- Nb2Mg(P2O7)3: unit cell (measured) a = 15.36 Å, b = 7.93 Å, c = 6.487 Å
- W2C (β, probably L3' type, disordered carbon sites): unit cell (measured) a = 3.002 Å